Another example is BiCuTeO, with a band gap of 0.4 eV. SrCu₂O₂'s band gap is 3.3 eV. LaNi₄Cu is a metallic conductor, and has no band gap. Cu₃YTe₃ exhibits a band gap of 0.72 eV.